Reported measurements

In the laboratory, Ba8Ga16Si30 (type I clathrate, lattice part, 298 K) shows a thermal conductivity of 1.2 W/(m K).
In the laboratory, C (monolayer, graphene, approximate value, in the basal plane) shows a thermal conductivity of 4000 W/(m K).
According to lab measurements, Mg0.167Ni0.167Cu0.167Co0.167Zn0.167Sn0.167O has a thermal conductivity of 1.44 W/(m K).
In the laboratory, ZnO (ceramic, corrected to zero porosity, 473 K) shows a thermal conductivity of 17.12 W/(m K).
According to lab measurements, Sr8Ga16Ge30 (Pm-3n, type-I clathrate, 298 K) has a thermal conductivity of 1 W/(m K).
In the laboratory, AlN (ceramic, sintered with 6% Y2O3-CaF2-Li2O additive, 99.4% dense) shows a thermal conductivity of 170 W/(m K).
In the laboratory, Cu0.686Zn0.314 (approximate, alloy composition given in wt%, 194 K) shows a thermal conductivity of 92 W/(m K).
According to lab measurements, Tl (293 K) has a thermal conductivity of 49 W/(m K).
According to lab measurements, Ag (electronic part, phonon-limited, high-temperature value above Debye temperature) has a thermal conductivity of 420 W/(m K).
In the laboratory, KH2PO4 (along a, 347 K) shows a thermal conductivity of 1.76 W/(m K).
In the laboratory, BeO (ceramic) shows a thermal conductivity of 216 W/(m K).
In the laboratory, HfC (ceramic) shows a thermal conductivity of 16 W/(m K).